Laboratory data

## Eu (bcc, first-order transition, spiral spin structure)
Experimental results
Néel temperature: 91 K

## CuCl2 (C2/m, distorted CdI2 type, monoclinic, approximate; transition to spiral (helimagnetic) order)
Experimental results
Néel temperature: 24 K

## DyMnO3 (hexagonal, Mn ordering)
Experimental results
Néel temperature: 57 K

## AlCr2 (I4/mmm, β)
Experimental results
Néel temperature: 598 K